Reported measurements

When NiTi (martensite phase, 293 K) is measured, the thermal conductivity is 8.6 W/(m K).
When Cu0.71Zn0.29 (brass, composition converted from weight percent, 373.15 K) is measured, the thermal conductivity is 109.32 W/(m K).
Researchers measured Au (1273 K) and found that its thermal conductivity is 249 W/(m K).
Researchers measured VAl11 and found that its thermal conductivity is 21.8 W/(m K).